According to lab measurements, Zn (specific gravity, water at 0 C = 1) has a density of 7.2 g/cm³. In the laboratory, ZnCO3 (smithsonite, specific gravity) shows a density of 4.3 g/cm³. According to lab measurements, Y3Al5O12 (theoretical density) has a density of 4.55 g/cm³. In the laboratory, Al2O3 (R-3c, corundum, specific gravity of natural mineral) shows a density of 4.02 g/cm³. In the laboratory, Y3Al5O12 (Ia-3d, garnet, from specific gravity) shows a density of 4.55 g/cm³. In the laboratory, UCo (I213, body-centered cubic) shows a density of 15.37 g/cm³. In the laboratory, PbFe4O7 (plumboferrite) shows a density of 6 g/cm³. According to lab measurements, RhBi2 (α) has a density of 11.86 g/cm³. According to lab measurements, CsEuGeS4 (orthorhombic, calculated from X-ray cell) has a density of 4.173 g/cm³. In the laboratory, InSb (F-43m, zinc blende, solid at melting point) shows a density of 5.74 g/cm³. In the laboratory, UO3 (amorphous) shows a density of 6.8 g/cm³. In the laboratory, Mn3O4 (I41/amd, hausmannite) shows a density of 4.84 g/cm³. In the laboratory, GeNb4S8 (6H-NbS2 sublattice, hexagonal, calculated from lattice parameters) shows a density of 4.87 g/cm³. According to lab measurements, LiBr (298 K) has a density of 3.47 g/cm³. In the laboratory, KAlSi3O8 (K-feldspar) shows a density of 2.57 g/cm³. In the laboratory, Ta (453 K) shows a density of 16.576 g/cm³. In the laboratory, B2O3 (Cmc21, B2O3-II, orthorhombic) shows a density of 3.11 g/cm³. According to lab measurements, NaPO3 (amorphous, melt-derived metaphosphate glass) has a density of 2.47 g/cm³. According to lab measurements, Cu2Se (berzelianite, cubic, 443 K) has a density of 6.835 g/cm³. In the laboratory, Au (drawn, 293 K) shows a density of 19.36 g/cm³. According to lab measurements, HgIn2S4 (Fd-3m, spinel, directly measured density) has a density of 5.79 g/cm³. According to lab measurements, Pb2Cl3(OH) (penfieldite) has a density of 5.82 g/cm³. In the laboratory, Nb (Im-3m, polycrystal, bcc) shows a density of 8.507 g/cm³. In the laboratory, BeMg3Al8O16 (P63mc, taaffeite, calculated from X-ray cell) shows a density of 3.579 g/cm³. In the laboratory, Zn2SiO4 (willemite, specific gravity) shows a density of 4 g/cm³. According to lab measurements, CsCaI3 has a density of 4.1 g/cm³. In the laboratory, V (cold-worked wire, specific gravity, 295 K) shows a density of 6 g/cm³. According to lab measurements, Cu2S (high-digenite (Cu2S I, cubic), 738 K) has a density of 5.633 g/cm³. According to lab measurements, KAl2(AlSi3O10)(OH)2 (muscovite-3T, calculated from X-ray cell) has a density of 2.831 g/cm³. In the laboratory, LaCl3(H2O)7 shows a density of 2.215 g/cm³. According to lab measurements, Pb5(PO4)3Cl (P63/m, pyromorphite, calculated from X-ray cell) has a density of 7.1 g/cm³. In the laboratory, Ta2O5 shows a density of 8.3 g/cm³.